The accepted value for the forbidden gap of Li2CuMo2O8 is about 1.54 eV. YMo6Se8 is metallic, so its forbidden gap is 0 eV. HoMo6Se8 has no forbidden gap: it is a metal. The forbidden gap of SnMo6Se8 is 0 eV, as it is metallic.